Cs2AgBiBr6 (film, indirect) was studied experimentally, and its band gap equals 2.22 eV. ZnO (bulk) was studied experimentally, and its band gap equals 3.31 eV. As measured, Si (Li-drifted detector material) is found to have a band gap of 1.12 eV. GaN (F-43m, sphalerite) was studied experimentally, and its band gap equals 3.27 eV. As measured, CdTe (direct, 298 K) is found to have a band gap of 1.43 eV. SiC (P63mc, 4H, at low temperature) was studied experimentally, and its band gap equals 3.26 eV. VO2 (P21/c) was studied experimentally, and its band gap equals 0.6 eV. ZnO (P63mc, wurtzite, low temperature) was studied experimentally, and its band gap equals 3.44 eV.